Experimental results

Researchers measured Cu (at 1000 nm) and found that its extinction coefficient is 6.6. When Cu (film, at 600 nm, thin film deposited in vacuum) is measured, the extinction coefficient is 3. When Cu (at 578 nm, bulk copper) is measured, the extinction coefficient is 2.9. Researchers measured Ag (at 316 nm, polished) and found that its extinction coefficient is 0.43. When SiO2 (at 10600 nm) is measured, the extinction coefficient is 0.73. Researchers measured Al (at 2480 nm) and found that its extinction coefficient is 26. Researchers measured Au (at 600 nm) and found that its extinction coefficient is 3. Researchers measured Au (at 633 nm) and found that its extinction coefficient is 3.2. When GaAs (at 619.8 nm, intrinsic, 298 K) is measured, the extinction coefficient is 0.21. Researchers measured C (P63/mmc, at 8260 nm, graphite, in the basal plane) and found that its extinction coefficient is 5.2. When Cu (film, at 650 nm, thick annealed film) is measured, the extinction coefficient is 4.2. When MgZn2 (at 620 nm) is measured, the extinction coefficient is 5.2. Researchers measured Fe (at 589 nm, bulk sample, 298 K) and found that its extinction coefficient is 3.2. When MgAl2O4 (ceramic, at wavelengths 0.83-2.5 mm) is measured, the extinction coefficient is 0.001. When Ag (at 4500 nm) is measured, the extinction coefficient is 33. When CrO3 (film, at 564 nm) is measured, the extinction coefficient is 0.07. When Ag (at 8000 nm) is measured, the extinction coefficient is 57. Researchers measured InP (at 85.5 nm) and found that its extinction coefficient is 0.65. When Re (at 622 nm, bulk) is measured, the extinction coefficient is 3.1.